| formula | longitudinal speed of sound [km/s], experimental |
|---|---|
| K (298 K) | 2.2 |
| B (along c, 293 K) | 14 |
| Bi (plate (bulk) velocity) | 2.2 |
| Al2O3 (ceramic, 99.6% dense) | 11 |
| Fe2SiO4 (Pnma, polycrystal, olivine structure, bulk density 4.31 g/cm3) | 6.7 |
| MgO (along [1-10], 296 K) | 9.9 |
| C (Fd-3m, diamond, derived from measured stiffness and density, along [100], 298 K) | 18 |
| Si3N4 (ceramic, hot-pressed, 298 K) | 11 |